Experimental results

Q: What unit cell has been measured for Gd3Sc2Al3O12?
A: a = 12.42 Å.

Q: What unit cell has been measured for Lu2O2Bi (I4/mmm, polycrystal, ThCr2Si2 type, near-ideal composition, nominal Lu2O1.6Bi1.4)?
A: a = 3.808 Å, c = 13.059 Å.